Reported measurements

Measurements on TiN (fcc) yield a superconducting temperature of 4.8 K. Measurements on Tl yield a superconducting temperature of 2.4 K. Measurements on RuEu1.5Ce0.5Sr2Cu2O10 (inflection in ZFC and FC curves, nominal oxygen content) yield a superconducting temperature of 38 K. Measurements on Fe0.9Ga0.1Se0.85 (tetragonal PbO type, onset, approximate) yield a superconducting temperature of 6.8 K. By experiment, one obtains for YBa2Cu3O7 (Y-123, oxygen-deficient, O7-delta) a superconducting temperature of 92 K. Measurements on Sr1.4Ba0.6CuO2F2 (K2NiF4 type, F content 2+x) yield a superconducting temperature of 64 K. By experiment, one obtains for Hg0.8Ru0.2Ba2CuO4.2 a superconducting temperature of 91 K. Measurements on Y0.7Ca0.3Ba2Cu3O6.02 (polycrystal) yield a superconducting temperature of 34 K. Measurements on SrTiO3 (oxygen-deficient, reduced by vacuum annealing) yield a superconducting temperature of 0.25 K. By experiment, one obtains for La78Zn22 (amorphous) a superconducting temperature of 4.15 K. By experiment, one obtains for Tl2Ba2CaCu2O8 (Tl-2212) a superconducting temperature of 98 K. By experiment, one obtains for CoU6 (tetragonal) a superconducting temperature of 2.29 K. By experiment, one obtains for Hf a superconducting temperature of 0.134 K. By experiment, one obtains for YRu2B2C (I4/mmm, LuNi2B2C type) a superconducting temperature of 9.7 K. Measurements on YBa2Cu3O6.6 (broad transition, oxygen-deficient sample) yield a superconducting temperature of 44 K. By experiment, one obtains for HoBa2Cu3O7 (orthorhombic, oxygen content 7-x) a superconducting temperature of 91.1 K. Measurements on Pb2Sr2La0.5Ca0.5Cu3O8 (approximate maximum value) yield a superconducting temperature of 70 K. By experiment, one obtains for Al (film, thin film, enhanced above bulk value) a superconducting temperature of 4.2 K. By experiment, one obtains for Ga (amorphous, film, deposited at 4 K) a superconducting temperature of 8.4 K. Measurements on Bi2Sr2CaCu2O8 (Bi-2212, as-grown, oxygen content not determined) yield a superconducting temperature of 85 K. Measurements on Nb3Ge (Pm-3n, A15, nominal composition, annealed at 1350 C, sample contains Nb5Ge3) yield a superconducting temperature of 5.8 K. Measurements on FeSe0.5Te0.5 (film, zero resistance, approximate, PLD film) yield a superconducting temperature of 12 K. Measurements on W (bulk, crystalline) yield a superconducting temperature of 0.0154 K. Measurements on InSn yield a superconducting temperature of 7.3 K.